Q: What refractive index has been measured for TiO2 (P42/mnm, at 1014 nm, rutile, fully oxidized, in the basal plane)?
A: 2.483.

Task: give the experimental result for Mg2GeO4 (at 589 nm, olivine, greatest principal value).
Answer: refractive index 1.765

Q: What refractive index has been measured for HgS (at 589 nm, cinnabar, in the basal plane)?
A: 2.91.

Q: What refractive index has been measured for Na2SrBa2Al4F20 (at 589 nm, bøgvadite, least principal value)?
A: 1.433.

Q: What refractive index has been measured for GaN (P63mc, wurtzite, infrared)?
A: 2.3.

Task: give the experimental result for Ca4Al2Fe2O10 (at 589 nm, brownmillerite, middle principal value).
Answer: refractive index 2.05

Task: give the experimental result for K2Zn(SO4)2(H2O)6 (at 718 nm, middle principal value).
Answer: refractive index 1.4794

Q: What refractive index has been measured for GaAs (at 476.9 nm)?
A: 4.492.

Task: give the experimental result for Ni(NO3)2(H2O)6 (at 589 nm, middle principal value).
Answer: refractive index 1.555

Q: What refractive index has been measured for Ca3Mg(SiO4)2 (at 589 nm, middle principal value)?
A: 1.714.

Task: give the experimental result for Yb2O3 (at 589 nm, B).
Answer: refractive index 2

Q: What refractive index has been measured for NaCa4Si8O20F(H2O)8 (at 589 nm, apophyllite-(NaF), greatest principal value)?
A: 1.544.

Task: give the experimental result for LaF3 (at 404.65 nm, hexagonal, in the basal plane).
Answer: refractive index 1.618

Q: What refractive index has been measured for Cs2Co(SO4)2(H2O)6 (at 589 nm, least principal value, 298 K)?
A: 1.5057.

Q: What refractive index has been measured for SiO2 (at 589 nm, coesite, least principal value)?
A: 1.59.

Task: give the experimental result for BaPt(CN)4(H2O)4 (at 589 nm, greatest principal value).
Answer: refractive index 1.919

Q: What refractive index has been measured for Ni (at 390 nm, 298 K)?
A: 1.61.

Task: give the experimental result for AlPO4 (at 400 nm, along c, 298 K).
Answer: refractive index 1.5465

Q: What refractive index has been measured for CaCO3 (at 589 nm, hexagonal, along c, 298 K)?
A: 1.4864.

Q: What refractive index has been measured for Na2Ca(CO3)2 (at 589 nm, least principal value)?
A: 1.504.

Q: What refractive index has been measured for LiNbO3 (at 420 nm, in the basal plane, 298 K)?
A: 2.4144.

Q: What refractive index has been measured for Sr0.25Ba0.75Nb2O6 (at 630 nm, along c, 298 K)?
A: 2.26.

Q: What refractive index has been measured for K2Co(SO4)2(H2O)6 (at 535 nm, monoclinic, middle principal value)?
A: 1.4889.

Task: give the experimental result for ZnS (at 440 nm, cubic).
Answer: refractive index 2.488